Measured properties

CsI (Pm-3m, CsCl structure, 298 K) | experimental | bulk modulus 12.9 GPa
SiO2 (P42/mnm, stishovite, adiabatic) | experimental | bulk modulus 293 GPa
HgTe (F-43m, zincblende) | experimental | bulk modulus 44 GPa
AgGaS2 (I-42d, chalcopyrite) | experimental | bulk modulus 67 GPa
MgO (Fm-3m, periclase, isothermal) | experimental | bulk modulus 160.3 GPa
Ti2O3 (R-3c, α-Al2O3 type, isothermal, Hill average of single-crystal constants, 296 K) | experimental | bulk modulus 206.44 GPa
Os (298 K) | experimental | bulk modulus 372.65 GPa
Ta4AlC3 (β (MAX 413)) | experimental | bulk modulus 261 GPa
ZnS (F-43m, zincblende) | experimental | bulk modulus 77.6 GPa
NiO (Fm-3m, rocksalt) | experimental | bulk modulus 190 GPa
CaSO4(H2O)2 (gypsum, adiabatic, 298 K) | experimental | bulk modulus 42 GPa
Se (hexagonal (gray)) | experimental | bulk modulus 9.097 GPa